Measured properties

In the laboratory, OsF5(SF4) (cubic) shows a unit cell of a = 11.162 Å.

In the laboratory, Pb7S2Br10 (hexagonal) shows a unit cell of c = 4.318 Å.

In the laboratory, Ga2Se3 (orthorhombic) shows a unit cell of a = 7.76 Å, b = 11.64 Å, c = 10.822 Å.

In the laboratory, CrSi2 (P6222, C40) shows a unit cell of a = 4.45 Å.